compound	activation energy of diffusion (lab-measured) [eV]
BaTiO3 (chemical diffusion, undoped, oxygen pressure 0.1-0.2 atm, for O, 973 to 1473 K)	2.7
SiO2 (amorphous, silica glass, for OH, 873 to 1473 K)	0.79357
Pb (polycrystal, lattice diffusion, for Pb)	1.1145
SiO2 (amorphous, film, for P)	4.03
SiC (P63mc, film, 4H, CVD-grown epitaxial layer, joint fit to C and Si data, for C, 1973 to 2473 K)	7.6
V (diffusion of Si into the metal; T is the average temperature, for Si, 1373 K)	2.6539
YBa2Cu3O7 (self-diffusion, oxygen content 7-delta, summary of bulk sample results, for O, along c)	1.6
Pr7O12 (oxygen self-diffusion near PrO1.714, in oxygen gas, for O)	0.82609